{"formula": "CuFe4(SO4)6(OH)2(H2O)20 (P-1, cuprocopiapite)", "source": "experimental", "density [g/cm³]": 2.26}
{"formula": "KH2AsO4 (tetragonal)", "source": "experimental", "density [g/cm³]": 2.879}